Reported measurements

## LaNi10.8Ga2.2 (Fm-3c, NaZn13 type)
Lab-measured results
unit cell: a = 11.38 Å

## ZrCuSi (Co2Si type)
Lab-measured results
unit cell: a = 6.51 Å, b = 3.97 Å, c = 7.28 Å

## Ca2ZnSi2O7 (P-421m, melilite, 298 K)
Lab-measured results
unit cell: a = 7.87 Å, c = 5.01 Å

## La0.7Ca0.3MnO3 (film, pseudocubic perovskite, pseudocubic cell, epitaxial on MgO)
Lab-measured results
unit cell: a = 3.86 Å

## BeAlSiO4(OH) (euclase)
Lab-measured results
unit cell: a = 4.76 Å, b = 14.27 Å, c = 4.63 Å

## Na6MnTiSi6O18 (kazakovite)
Lab-measured results
unit cell: a = 10.19 Å, c = 13.07 Å

## YbBr2 (CaCl2 type)
Lab-measured results
unit cell: a = 6.63 Å, b = 6.93 Å, c = 4.37 Å

## Cu0.5Co1.5SnS4 (cubic)
Lab-measured results
unit cell: a = 10.21 Å